Experimental results

| compound | static permittivity, lab-measured |
|---|---|
| BeO (ceramic, at 48-62 Hz, dense ceramic grade C 810) | 7 |
| Ba0.85Ca0.15Ti0.95Zr0.05O3 (ceramic, sintered at 1350 C) | 1867 |
| Ba3(VO4)2 (ceramic, at microwave frequency) | 13 |
| TiO2 (tetragonal, at 10 kHz, in the basal plane, 298 K) | 86 |
| Pb5Ge3O11 (approximate value) | 30 |
| BaTi0.95Ni0.05O3 (ceramic, microwave frequency, oxygen-deficient (O3-delta)) | 56 |
| Cu2O | 7.2 |
| Al2O3 (R-3c, ceramic, corundum, at 1 MHz, 99.5 wt% alumina, commercial substrate) | 9.7 |
| Ca0.104Sr0.026Li0.435Nd0.435TiO3 (ceramic, perovskite, at microwave frequency) | 112 |
| PbYb0.25Nb0.25Ti0.5O3 (film, epitaxial film, out-of-plane, along [111]) | 1300 |
| KIO3 (P1, triclinic, at 2 MHz) | 16.9 |
| TeO2 (paratellurite, constant stress (unclamped), along c) | 24.7 |
| SiC (6H, along c, 298 K) | 10.03 |
| Pb0.85La0.1Ti0.2Zr0.8O3 (ceramic, approximate value, nominal composition, low d.c. field) | 2000 |
| Pb0.85Ca0.07Sr0.08Ti0.92Fe0.08O3 (ceramic, poled at 6 kV/mm, constant stress, along poling axis, along c) | 185 |
| SiO2 (amorphous, fused silica, at 100 kHz, 298 K) | 3.8 |
| Ba0.88Bi0.12Mg0.0804Ta0.0396Ti0.88O3 (ceramic) | 1500 |
| MgO (Fm-3m, NaCl type) | 9.8 |
| Pb0.45Ca0.55Fe0.45Nb0.45Sn0.1O3 (ceramic, perovskite, microwave frequency, sintered at 1150 C) | 85 |
| PbNb2O6 (ceramic, about 93% dense, 298 K) | 340 |
| Sr3ZnTa2O9 (complex perovskite, at microwave frequency) | 28 |
| InSb (cubic) | 17.12 |
| La3Nb0.5Ga5.3Al0.2O14 (P321, langasite type, along a, 298 K) | 19.5 |
| SiO2 (amorphous, film, reactively sputtered in pure oxygen) | 3.9 |
| S (rhombic, at 1 kHz, along c, 298 K) | 4.4 |
| Ba4(La0.42Sm0.5Bi0.08)9.3333Ti18O54 (ceramic, at 3.8 GHz) | 95 |
| Pb0.8Bi0.2ZrO3 (ceramic, orthorhombic perovskite, approximate value) | 610 |
| MgTa1.5Nb0.5O6 (ceramic) | 28 |
| Hg0.8Cd0.2Te | 18 |
| Al2O3 (R-3c, α, corundum) | 9.8 |
| BaTiO3 (tetragonal, in the basal plane, 303 K) | 4300 |
| Eu2O3 (cubic, bulk value) | 13.7 |